[experimental] Ca0.73Mg1.27Si2O6 (at 589 nm, clinopyroxene, greatest principal value): refractive index = 1.684
[experimental] ZnO (P63mc, at 399.39 nm, wurtzite, near absorption edge, in the basal plane, 4.2 K): refractive index = 2.232
[experimental] Na2WO4(H2O)2 (at 589 nm, middle principal value): refractive index = 1.5535
[experimental] Al7(BO3)(SiO4)3O3 (at 589 nm, dumortierite, greatest principal value): refractive index = 1.689
[experimental] CaSi4Al2O12(H2O)4 (Cm, at 589 nm, laumontite, least principal value): refractive index = 1.51
[experimental] H2O (at 589.3 nm, ice, along c, 273 K): refractive index = 1.313
[experimental] Mg3Si4O10(OH)2 (at 589 nm, talc, average for natural mineral, middle principal value): refractive index = 1.591
[experimental] GaP (F-43m, at 550 nm, zincblende, near band-gap wavelength): refractive index = 3.4
[experimental] Al2Si4O10(OH)2 (at 589 nm, pyrophyllite, triclinic, greatest principal value): refractive index = 1.601
[experimental] ZnO (at 1550 nm, in the basal plane): refractive index = 1.928
[experimental] (NH4)2Cr2O7 (at 589 nm, greatest principal value): refractive index = 1.864
[experimental] Na2CrO4(H2O)4 (at 589 nm, least principal value): refractive index = 1.321
[experimental] K2CO3 (P21/c, at 589 nm, monoclinic, least principal value): refractive index = 1.426
[experimental] KFe3(SO4)2(OH)6 (at 589 nm, jarosite, along extraordinary): refractive index = 1.715
[experimental] SiC (trigonal, 293 K): refractive index = 2.654
[experimental] Ca2Al2O5(H2O)8 (at 589 nm, C2AH8, along c): refractive index = 1.505